{"formula": "Ni (for Co, 1335 to 1696 K)", "source": "measured", "activation energy of diffusion [kJ/mol]": 285}
{"formula": "Fe (Fm-3m, γ, interstitial mechanism, for C)", "source": "measured", "activation energy of diffusion [kJ/mol]": 138}
{"formula": "V (for N)", "source": "measured", "activation energy of diffusion [kJ/mol]": 148}
{"formula": "Ca2MgSi2O7 (åkermanite, in CO/CO2, for O, in the basal plane, 1073 to 1573 K)", "source": "measured", "activation energy of diffusion [kJ/mol]": 278}
{"formula": "Ag (for Sn, 893 to 1073 K)", "source": "measured", "activation energy of diffusion [kJ/mol]": 160.8}
{"formula": "Cu (Fm-3m, fcc, for Cu)", "source": "measured", "activation energy of diffusion [kJ/mol]": 208}
{"formula": "Cu (for Mn, 773 to 976 K)", "source": "measured", "activation energy of diffusion [kJ/mol]": 204.3}
{"formula": "Pt (for O, 1708 to 1777 K)", "source": "measured", "activation energy of diffusion [kJ/mol]": 326.6}
{"formula": "Fe0.913Cr0.087 (for Fe, 953 to 1093 K)", "source": "measured", "activation energy of diffusion [kJ/mol]": 247.9}
{"formula": "Mo0.2Nb0.8 (chemical interdiffusion, for Mo, 1673 to 2648 K)", "source": "measured", "activation energy of diffusion [kJ/mol]": 428.7}
{"formula": "Fe (α, chemical diffusion, about 0.7-3.0 at.% Ti, for Ti, 1348 to 1498 K)", "source": "measured", "activation energy of diffusion [kJ/mol]": 247.9}
{"formula": "Ni (fcc, for Ni, 1173 to 1473 K)", "source": "measured", "activation energy of diffusion [kJ/mol]": 293}